Values from experiment

composition & method & refractive index \\
\hline
Al2(SO4)2(OH)2(H2O)9 (at 589 nm, lapparentite, natural, minor Na and Mg, greatest principal value) & experiment & 1.484 \\
MnSiO3 (at 589 nm, rhodonite, least principal value) & experiment & 1.725 \\
Al (at 1240 nm) & experiment & 1.212 \\
MgF2 (at 1500 nm, along c) & experiment & 1.384 \\